Experimental results

La1.5Mg0.5Ni7 (R-3m, Gd2Co7 type) | experimental | unit cell a = 5.034 Å, c = 36.287 Å